Reported measurements

When MnSe0.9Te0.1 (Fm-3m, powder, NaCl type, 300 K) is measured, the unit cell is a = 5.48 Å. Researchers measured Ba2Pr3F(SiO4)3 (P63/m, apatite) and found that its unit cell is a = 9.83 Å, c = 7.23 Å.